{"formula": "BiOCl (tetragonal matlockite structure)", "source": "experimental", "band gap [eV]": 3.4}
{"formula": "Tl4Sn5S12", "source": "experimental", "band gap [eV]": 1.51}
{"formula": "TlSe (298 K)", "source": "experimental", "band gap [eV]": 0.74}
{"formula": "ZnSnP2 (I-42d, chalcopyrite, direct, undoped, 300 K)", "source": "experimental", "band gap [eV]": 1.45}
{"formula": "CdS (P63mc, wurtzite, A exciton energy plus exciton binding energy, reflectivity, 4.2 K)", "source": "experimental", "band gap [eV]": 2.58}
{"formula": "HgI2 (α, tetragonal, direct)", "source": "experimental", "band gap [eV]": 2.13}
{"formula": "Cu2O (series limit of yellow excitons, exciton absorption series, 4.2 K)", "source": "experimental", "band gap [eV]": 2.17}
{"formula": "Si (bulk)", "source": "experimental", "band gap [eV]": 1.12}
{"formula": "Mg2Si (polycrystal, thermal gap, extrapolated to 0 K, 0 K)", "source": "experimental", "band gap [eV]": 0.7}
{"formula": "Sb2S3 (film, p-type)", "source": "experimental", "band gap [eV]": 1.7}
{"formula": "AgAlTe2 (I-42d, chalcopyrite)", "source": "experimental", "band gap [eV]": 2.35}
{"formula": "CuSbS2 (indirect, optical absorption, 300 K)", "source": "experimental", "band gap [eV]": 1.55}
{"formula": "AlN (P63mc, wurtzite, 300 K)", "source": "experimental", "band gap [eV]": 6.04}
{"formula": "AgGaSiSe4 (orthorhombic)", "source": "experimental", "band gap [eV]": 2.63}
{"formula": "Se (trigonal)", "source": "experimental", "band gap [eV]": 1.7}
{"formula": "Ga0.5In0.5P (film, ordered alloy, alternating GaP and InP monolayers on {111})", "source": "experimental", "band gap [eV]": 1.84}